Laboratory data

formula & method & heat capacity [J/(mol K)] \\
\hline
Ag3AsS3 (proustite, 323 K) & experiment & 170 \\
Dy2O3 (300 K) & experiment & 112 \\
SiO2 (amorphous) & experiment & 45 \\
NaNO3 (298 K) & experiment & 93 \\
NH4H2PO4 (I-42d, H2_2 tetragonal, 298 K) & experiment & 142 \\
Si3N4 (ceramic, bearing-grade ceramic) & experiment & 100 \\
As2O3 (298 K) & experiment & 97 \\
AgCl (cerargyrite, 298 K) & experiment & 51 \\
V2O5 (298.15 K) & experiment & 128 \\
Na (293 K) & experiment & 28 \\
Al2O3 (corundum, mean over 0-100 C, 273 to 373 K) & experiment & 84 \\
Pt (fcc) & experiment & 26 \\
K (Im-3m, bcc, 298.15 K) & experiment & 29 \\
Cs (Im-3m, bcc, 293.15 K) & experiment & 31 \\
ZrSiO4 (zircon, 298 K) & experiment & 107 \\
Fe (bcc, 273 to 373 K) & experiment & 26 \\
Mo (Im-3m, bcc, 298 K) & experiment & 24 \\
CsI & experiment & 52 \\
CaCO3 (R-3c, calcite, 294 K) & experiment & 82 \\
InAs (zincblende, 298 K) & experiment & 48 \\
BeAl2O4 (olivine, 298 K) & experiment & 106 \\
VCl3 (298 K) & experiment & 93 \\
Ti (293 K) & experiment & 26 \\
Ca2MgSi2O7 (akermanite, 296.1 K) & experiment & 211 \\